formula & method & density [g/cm³] \\
\hline
Kr (solid, solid, cryogenic) & experiment & 3.09 \\
NH4OCN (293 K) & experiment & 1.342 \\